Laboratory data

Task: give the experimental result for TiO2 (3s, for Ti).
Answer: core-level binding energy 62 eV

Q: What core-level binding energy has been measured for Cu3BiS3 (wittichenite, 4d5/2, after surface cleaning, for Bi)?
A: 441.47 eV.